When GaAs (acceptor, one of two levels, for Fe) is measured, the defect level above the valence band is 0.52 eV. When GaAs (double acceptor, level A, Ga on As site (most likely assignment), apparent thermal activation energy, LPE layer, for Ga antisite) is measured, the defect level above the valence band is 0.4 eV. Researchers measured NiO (film, acceptor, second ionization (-1/-2), sputtered film, for Ni vacancy) and found that its defect level above the valence band is 0.54 eV. Researchers measured C (diamond, acceptor, substitutional, for B) and found that its defect level above the valence band is 0.4 eV.